Experimental results

| composition | heat of fusion [kJ/mol], measured |
|---|---|
| ICl | 11.6 |
| SO3 (β) | 13.4 |